Researchers measured Er (P63/mmc, hcp, 300 K) and found that its Poisson's ratio is 0.237.
When Hf (293 K) is measured, the Poisson's ratio is 0.26.
Researchers measured HfB2 (298 K) and found that its Poisson's ratio is 0.12.
Researchers measured MgO (-S12/S11 from single-crystal elastic constants, along [100], 298 K) and found that its Poisson's ratio is 0.23.
When Dy (P63/mmc, α, hcp) is measured, the Poisson's ratio is 0.237.
When AlN (ceramic, sample density 3.254 g/cm3) is measured, the Poisson's ratio is 0.234.
Researchers measured Zr0.88Y0.24O2.12 (Fm-3m, cubic, typically 12% yttria) and found that its Poisson's ratio is 0.29.
Researchers measured Cu and found that its Poisson's ratio is 0.327.
When BeAl2O4 (alexandrite, Cr-doped laser rod material) is measured, the Poisson's ratio is 0.25.
Researchers measured U0.85Pu0.15N (Fm-3m, polycrystal, NaCl type, adiabatic, 298 K) and found that its Poisson's ratio is 0.27.
Researchers measured MgGa2O4 (Fd-3m, spinel, from measured stiffnesses, along [100], 295 K) and found that its Poisson's ratio is 0.346.
Researchers measured SiC (F-43m, β, CVD material, approximate value) and found that its Poisson's ratio is 0.21.
Researchers measured Si3N4 (ceramic, hot-pressed, 773 K) and found that its Poisson's ratio is 0.23.
Researchers measured Al2O3 (R-3c, ceramic, corundum, 99.9% pure, 1-6 um grains) and found that its Poisson's ratio is 0.22.
When Ti (polycrystal, unalloyed titanium) is measured, the Poisson's ratio is 0.34.
Researchers measured CaWO4 (tetragonal, Hill average of measured adiabatic single-crystal elastic constants, 295 K) and found that its Poisson's ratio is 0.293.
When Zn (polycrystal, rolled zinc) is measured, the Poisson's ratio is 0.27.
Researchers measured Ho and found that its Poisson's ratio is 0.255.
When SiC (typical value) is measured, the Poisson's ratio is 0.15.
When In (face-centered tetragonal) is measured, the Poisson's ratio is 0.46.
Researchers measured Y2O3 (cubic, 293 to 1273 K) and found that its Poisson's ratio is 0.3.
When Mg2SiO4 (isotropic average from elastic moduli, 700 K) is measured, the Poisson's ratio is 0.242.
Researchers measured Cu and found that its Poisson's ratio is 0.33.
Researchers measured CaCO3 (calcite) and found that its Poisson's ratio is 0.31.